Reported measurements

[experimental] LiGa(CN)4 (cubic): unit cell = a = 5.87 Å